Reported measurements

[experimental] Fe2O3: Néel temperature = 960 K
[experimental] Rb2MnCl4: Néel temperature = 55 K
[experimental] USb2 (tetragonal): Néel temperature = 206 K
[experimental] Mn3.28Pt0.72: Néel temperature = 525 K